Measured properties

- TiO2 (I41/amd, film, at 400 nm, anatase, sol-gel film annealed at 450 C): refractive index (experimental) 2.5
- SnO2 (P42/mnm, at 589 nm, cassiterite, greatest principal value): refractive index (experimental) 2.09